The band gap in Ba₃SiSe₅ amounts to approximately 2.58 eV.

With a band gap of about 1.86 eV, thallium selenide iodide (Tl₆SeI₄) is a semiconductor.

Consider CuGaSnSe₄, which has a band gap of 1.42 eV.

CsPbPSe₄ is known to have a band gap of 2.08 eV.